Measured properties

Experiments find that FeSO4(H2O)7 (P21/c, melanterite) has a density of 1.891 g/cm³.

Experiment gives Ca12Al14O33(H2O) (cubic, hydrated C12A7, about 1.4 wt% water) a density of 2.73 g/cm³.